TlV6S8 (P63, polycrystal, Nb3Te4 type, approximate, broad specific heat transition) by measurement -> superconducting temperature 2.5 K
Tl2Ba2CuO6 (I4/mmm, other reports give 10-80 K) by measurement -> superconducting temperature 90 K
TaN (Fm-3m, B1) by measurement -> superconducting temperature 13 K
Ti0.5V0.5 by measurement -> superconducting temperature 7.2 K
V3Si (Pm-3n, film, A-15, approximate, ion beam mixed V-Si multilayer, annealed) by measurement -> superconducting temperature 16 K
LaAg by measurement -> superconducting temperature 1.062 K
Mo4.8Si3C0.6 (P63/mcm, D8_8) by measurement -> superconducting temperature 7.6 K
Bi (film, approximate; film under 100 nm deposited at 4 K, probably amorphous) by measurement -> superconducting temperature 6 K
Bi1.8Pb0.35Sr1.87Ca2Cu3O10 (fibers) by measurement -> superconducting temperature 111 K
La (hexagonal close-packed) by measurement -> superconducting temperature 4.88 K
MgB2 (film, 10 nm thick film, granular) by measurement -> superconducting temperature 26 K
K2MgC60 (fcc, nominal composition, KCl by-product present) by measurement -> superconducting temperature 16 K
Mo5.25Ta0.75Te8 (R-3, hR15) by measurement -> superconducting temperature 1.7 K
Nb2Pd0.963S4.967 (onset, fiber) by measurement -> superconducting temperature 7.43 K
La2CaBa2Cu5O11.75 (P4/mmm, ceramic, onset, approximate) by measurement -> superconducting temperature 79 K
Nb0.9Cr0.1 (arc-melted) by measurement -> superconducting temperature 4.5 K
RbSm2Fe4As4O2 (I4/mmm, 12442) by measurement -> superconducting temperature 36 K
Al5Nb44V5Zr11Ti35 (Im-3m, polycrystal, bcc, arc-melted, nominal composition) by measurement -> superconducting temperature 6.75 K
YNi2B2C (I4/mmm, LuNi2B2C type) by measurement -> superconducting temperature 15.5 K
ThPb3 (Pm-3m, L1_2) by measurement -> superconducting temperature 5.5 K
LaRu2.75B2 (orthorhombic) by measurement -> superconducting temperature 4 K
TlCa2Ba2Cu3O9 (nominal oxygen content, optimum Tc) by measurement -> superconducting temperature 110 K
HgBa2Ca2Cu3O8 (Hg-1223, oxygen content 8+delta) by measurement -> superconducting temperature 135 K
W60Re40 (Pm-3n, film, A-15, approximate composition) by measurement -> superconducting temperature 11 K
C8KHg (stage-2 graphite intercalation compound) by measurement -> superconducting temperature 1.93 K
Cu1.8Mo6S8 (R-3, Chevrel phase) by measurement -> superconducting temperature 10.8 K
Ba0.1La1.9CuO4 (Ba content approximate) by measurement -> superconducting temperature 35 K
La0.78Zn0.22 (hexagonal, crystallized from the amorphous alloy) by measurement -> superconducting temperature 2.23 K
V3Au (Pm-3n, A15, ordered crystalline state) by measurement -> superconducting temperature 3 K
Nb0.5Zr0.5 by measurement -> superconducting temperature 9.7 K
Nb3Rh0.98Pt0.02 (Pm-3n, Cr3Si type) by measurement -> superconducting temperature 2.52 K
Bi2Sr2Nd1.64Ce0.36Cu2O10 (P4/nmm) by measurement -> superconducting temperature 14 K